Reported measurements

CdS (at 3390 nm, hexagonal, point group 6mm, in the basal plane) was studied experimentally, and its refractive index equals 2.3.
ZnTe (F-43m, film, at 2000 nm, zinc blende, nanocrystalline, evaporated) was studied experimentally, and its refractive index equals 3.
As measured, AgGaSe2 (I-42d, at 2000 nm, along c) is found to have a refractive index of 2.6.
Ca4Si2O6(CO3)(OH)2 (at 589 nm, fukalite, least principal value) was studied experimentally, and its refractive index equals 1.6.